YGa2 is a metal, with no bandgap. Consider Y4Si3S12, which has a bandgap of about 2.5 eV.